composition	superconducting temperature (measured) [K]
Ga (film, condensed thin film)	8.56
TlBa2Ca4Cu5O13 (1245, ideal formula)	110
Tl2Ba2CuO6 (maximum value)	92
Sn0.99In0.01 (mean free path 249 nm)	3.74
Ti0.595Nb0.345Mn0.060 (Im-3m, bcc, transition midpoint; beta-annealed and quenched)	7.4
TiN (Fm-3m, B1 (NaCl), maximum reported, may be off-stoichiometric)	5.8
Sr4C60 (body-centred orthorhombic)	4.4
ReBe22	9.65
TmIr4B4 (tP18 (CeCo4B4 type))	1.6
SmFeAsO0.9F0.1 (1111)	55
YBa2Cu2.9Ni0.1O6.92 (ceramic, as-synthesized, slow cooled in O2)	80
Pb3Na (cubic, compound has a homogeneity range)	5.62
Zr70Be30 (amorphous, metallic glass)	2.8
PrO0.89F0.11FeAs	47
Y0.28Nd0.16Sm0.18Eu0.18Gd0.20Ba2Cu3O7 (polycrystal, oxygen content 7-delta)	93
Nb3Au (Pm-3n, A-15, approximate composition)	11.5
YC2 (I4/mmm, polycrystal, CaC2 type (C11a), body-centred tetragonal, arc-melted)	3.88
ThPt4Ge12 (Im-3, filled skutterudite)	4.62
Nb3Al2N	1.3
Sr2RuO4 (tetragonal layered perovskite)	1.5
Y0.8Pr0.2Ba2Cu3O7 (ceramic, orthorhombic, nominal O7)	63
La1.9Sr0.1CuO4 (tetragonal)	33
Rh5P4 (oP28 (CaFe2O4 type))	1.22
Pd1.05Te2 (P-3m1, C6)	1.77
RuSr2GdCu2O8 (P4/mbm, oxygen-deficient)	45
HgBa2CaCu2O6 (Hg-1212, nominal formula)	128
Nb0.35Ti0.15Zr0.50 (before anneal)	8.6
Bi2Sr2CaCu2O8 (Bi2212, varies with oxygen content)	92
Y0.1Eu0.9Ba2Cu3O7	94.5
Pt3Th7	0.98
Bi2Sr1.4La0.6CuO6 (underdoped, p about 0.131)	22
Nb3Ga (Pm-3n, A-15, argon-jet quenched, long anneal at 650 C, ordered)	20.7